CdTe (F-43m, zincblende) | experimental | Poisson's ratio 0.41